Values from experiment

Ga2Te3 (298 K) by measurement -> band gap 1.1 eV
K0.996Ga1.038Sn0.963Se4 (β, monoclinic) by measurement -> band gap 1.73 eV
GaN (film, strained layer, Mg-doped, reflectance plus exciton binding, 1.7 K) by measurement -> band gap 3.49 eV
SnTe (8e+20 carriers per cm³, p-type, tunnelling, 4.2 K) by measurement -> band gap 0.3 eV
AlSb (300 K) by measurement -> band gap 1.58 eV
CuGaSe2 by measurement -> band gap 1.6 eV
Te (trigonal, direct, light polarised parallel to c, exciton absorption, 10 K) by measurement -> band gap 0.33 eV
Ga2Te3 (defect zincblende) by measurement -> band gap 1.35 eV
In0.68Ga0.32As (lattice mismatched on InP) by measurement -> band gap 0.6 eV
ZrO2 (tetragonal) by measurement -> band gap 5.8 eV
C (Fd-3m, diamond, boron-doped, p-type, approximate) by measurement -> band gap 5.5 eV
GaAs (F-43m, zincblende, 77 K) by measurement -> band gap 1.51 eV
PbTe (Fm-3m, rock-salt, direct, thermal gap, 300 K) by measurement -> band gap 0.28 eV
Ga0.5In0.5P (direct, 300 K) by measurement -> band gap 1.88 eV
NiS2 (vaesite, approximate value, 300 K) by measurement -> band gap 0.27 eV
FeSi2 (Cmce, β, direct) by measurement -> band gap 0.87 eV